Experimental results

formula	temperature slope of the gap (experimental) [meV/K]
CdInS2 (tetragonal (β), thermal gap, conductivity and Hall)	-0.143
Si (Fd-3m, diamond, 250 to 400 K)	-0.24
PbS	0.45
PbTe (thermal gap, extrapolated to zero pressure, Hall effect and resistivity)	0.4
RbH3(SeO3)2 (optical gap, below transition near -118 C, optical absorption edge)	-0.21
GeTe (α, direct)	-0.42
AlAs (F-43m, zincblende, 0 to 300 K)	-0.4
TeI (P-1, α, optical absorption)	-0.878
WO3 (c-polarised light, range spans several phases, along c, 273 to 973 K)	-0.65
EuSe (slope of the optical absorption threshold, optical absorption threshold)	-0.32
C (Fd-3m, diamond, 298 K)	-0.054
SbSI (Pnma, paraelectric, absorption edge, at constant pressure, optical absorption)	-0.9
GaAs (direct gap, 300 K)	-0.452
GaAs (optical gap)	-0.5
CuGaS2 (I-42d, A transition, absorption, 80 to 300 K)	-0.22
HgI2 (red, direct, excitonic reflection, 285 to 400 K)	-0.39
Se (hexagonal)	-0.45
GaSb (optical gap)	-0.35
PbTe (Fm-3m, cubic)	0.45
InSb (direct gap, linear near room temperature)	-0.28
GaAs	-0.39
C (diamond)	-0.05
In2S3 (β, cubic)	-0.7
Si (gap to [100] conduction band minimum)	-0.25
Bi2Se3	-0.2
Ge (diamond, 290 K)	-0.45
Si (indirect gap, valence Gamma to conduction X, linear coefficient)	-0.28
PbSe (Fm-3m, NaCl type, 80 to 300 K)	0.45
KH3(SeO3)2 (above transition at -62 C, optical absorption edge)	-0.7
Sb2S3 (absorption edge at ln alpha = 5, above about 291 K, optical absorption edge)	-0.6
GaAs (F-43m, zincblende, direct gap, 300 K)	-0.39
GaSb (direct)	-0.35